[measured] Ca4Mn3(BO3)3(CO3)O3 (P63, at 589 nm, gaudefroyite, in the basal plane): refractive index = 1.81
[measured] CaSO4 (Cmcm, at 589 nm, anhydrite, greatest principal value, 781 K): refractive index = 1.6079
[measured] Si (at 193 nm): refractive index = 0.96
[measured] K0.02Na0.6Ca0.38Al1.38Si2.62O8 (at 589 nm, plagioclase, natural, unheated, middle principal value): refractive index = 1.55